{"formula": "Fe0.5Ni0.5Sb3 (Im-3, skutterudite, 298 K)", "source": "experimental", "density [g/cm³]": 7.47}
{"formula": "UO3 (Fddd, γ)", "source": "experimental", "density [g/cm³]": 7.8}
{"formula": "AgI (α (iodyrite), hexagonal, 303 K)", "source": "experimental", "density [g/cm³]": 5.683}
{"formula": "AgMg (beta', 150 K)", "source": "experimental", "density [g/cm³]": 6.089}
{"formula": "Fe2O3 (hematite, average for natural mineral samples)", "source": "experimental", "density [g/cm³]": 5.18}
{"formula": "TaB (orthorhombic, theoretical density)", "source": "experimental", "density [g/cm³]": 14.19}
{"formula": "NO (solid, 78 K)", "source": "experimental", "density [g/cm³]": 1.556}
{"formula": "Li13Sn5 (P-3m1)", "source": "experimental", "density [g/cm³]": 3.46}
{"formula": "BaTiO3 (powder, annealed commercial powder)", "source": "experimental", "density [g/cm³]": 6.017}
{"formula": "K2Ca(VO3)4(H2O)7 (orthorhombic)", "source": "experimental", "density [g/cm³]": 2.69}
{"formula": "NaI (291 K)", "source": "experimental", "density [g/cm³]": 3.65}
{"formula": "MnFe2O4 (jacobsite)", "source": "experimental", "density [g/cm³]": 4.7}
{"formula": "Ba3GeS5 (orthorhombic, calculated from lattice parameters)", "source": "experimental", "density [g/cm³]": 4.329}
{"formula": "NaAlSi3O8 (low albite, cell volume extrapolated to pure albite)", "source": "experimental", "density [g/cm³]": 2.624}
{"formula": "Ga2(SeO4)3 (R-3, powder, rhombohedral)", "source": "experimental", "density [g/cm³]": 4.1}
{"formula": "InAsO4(H2O)2 (Pbca, yanomamite)", "source": "experimental", "density [g/cm³]": 3.876}
{"formula": "Na2Ge2S5 (orthorhombic)", "source": "experimental", "density [g/cm³]": 2.69}
{"formula": "Tm (P63/mmc, hcp, 298 K)", "source": "experimental", "density [g/cm³]": 9.32}
{"formula": "PbO (red, tetragonal, 293 K)", "source": "experimental", "density [g/cm³]": 9.28}
{"formula": "NaClO4(H2O) (rhombohedral)", "source": "experimental", "density [g/cm³]": 2.02}
{"formula": "Cu8GeSe6 (α, hexagonal)", "source": "experimental", "density [g/cm³]": 6.6}
{"formula": "KAlSiO4 (kaliophyllite, specific gravity)", "source": "experimental", "density [g/cm³]": 2.61}
{"formula": "Ca4Fe2(PO4)4(OH)2(H2O)3 (xanthoxenite)", "source": "experimental", "density [g/cm³]": 2.97}
{"formula": "UO2 (fcc, theoretical density from unit cell, 298 K)", "source": "experimental", "density [g/cm³]": 10.97}